Measured properties

In the laboratory, Ag (Fm-3m, A1, adiabatic, 77 K) shows an elastic constant C11 of 130 GPa.

According to lab measurements, W (Im-3m, bcc, 300 K) has an elastic constant C11 of 523 GPa.

According to lab measurements, TiO2 (P42/mnm, rutile) has an elastic constant C11 of 266 GPa.

According to lab measurements, C (graphite, 293 K) has an elastic constant C11 of 1160 GPa.

According to lab measurements, (NH4)2BeF4 (200 K) has an elastic constant C11 of 39 GPa.

In the laboratory, Pb (Fm-3m, fcc, 80 K) shows an elastic constant C11 of 54 GPa.

In the laboratory, Fe3O4 (magnetite) shows an elastic constant C11 of 272 GPa.

According to lab measurements, RbBr (295 K) has an elastic constant C11 of 32 GPa.

According to lab measurements, Re (78 K) has an elastic constant C11 of 631 GPa.

According to lab measurements, KI (Fm-3m, NaCl type, 298 K) has an elastic constant C11 of 28 GPa.

In the laboratory, Zr (hexagonal, 298 K) shows an elastic constant C11 of 144 GPa.

According to lab measurements, (Mg0.85Fe0.11)2SiH0.16O4 (Fd-3m, hydrous ringwoodite (γ), hydrous, 1.0 wt% H2O, fit extrapolated to zero pressure, 298 K) has an elastic constant C11 of 299 GPa.

According to lab measurements, SiO2 (α-quartz, 298 K) has an elastic constant C11 of 88 GPa.

According to lab measurements, Ag2Al (hcp) has an elastic constant C11 of 142 GPa.

According to lab measurements, Si (300 K) has an elastic constant C11 of 166 GPa.

According to lab measurements, Au (Fm-3m, fcc, 298 K) has an elastic constant C11 of 192 GPa.

According to lab measurements, KI (Fm-3m, rocksalt) has an elastic constant C11 of 27 GPa.

In the laboratory, GaP (298 K) shows an elastic constant C11 of 140 GPa.

According to lab measurements, NH4H2PO4 has an elastic constant C11 of 68 GPa.

In the laboratory, ZnO (zincite, 293 K) shows an elastic constant C11 of 207 GPa.

In the laboratory, SiO2 (α quartz) shows an elastic constant C11 of 87 GPa.

In the laboratory, NaCl (750 K) shows an elastic constant C11 of 34 GPa.

According to lab measurements, SiC (P63mc, 6H, 300 K) has an elastic constant C11 of 500 GPa.

According to lab measurements, Pb (296 K) has an elastic constant C11 of 50 GPa.